- Al2O3 (R-3c, ruby, Cr3+-doped laser crystal, along c): refractive index (lab-measured) 1.755